Values from experiment

As measured, Tb(Ni0.8Co0.2)2B2C (for Tb, 1.5 K) is found to have an ordered moment of 7.6 μB. URu2Si2 (antiferromagnetic ordered moment, below 17 K transition, for U) was studied experimentally, and its ordered moment equals 0.03 μB. As measured, LiCu2O2 (c-axis amplitude of elliptical helix, below TN2, for Cu, along c) is found to have an ordered moment of 0.85 μB. As measured, MnBr2 (CdI2 type, for Mn) is found to have an ordered moment of 5 μB. CoPt3 (Pm-3m, L1_2 ordered, bulk, chemically ordered, for Co) was studied experimentally, and its ordered moment equals 1.64 μB. Dy (P63/mmc, hcp, approximate, for Dy) was studied experimentally, and its ordered moment equals 10 μB. As measured, La2CuO4 (low temperature, approximate, derived using K2CuF4 form factor, for Cu) is found to have an ordered moment of 0.64 μB. FeRh (Pm-3m, CsCl type, for Fe) was studied experimentally, and its ordered moment equals 3 μB. Fe3Ga (site A, for Fe, 298 K) was studied experimentally, and its ordered moment equals 1.5 μB. As measured, K2NiF4 (K2NiF4 type, for Ni) is found to have an ordered moment of 2 μB. As measured, UPt3 (weak antiferromagnetic order, low temperature, for U) is found to have an ordered moment of 0.02 μB. As measured, RuSr2GdCu2O8 (P4/mmm, powder, approximate; moment direction disputed, for Ru) is found to have an ordered moment of 1.18 μB.